formula	bond length (experimental) [Å]
Al(OH)3 (mean metal-oxygen distance in coordination shell, for Al-O)	1.89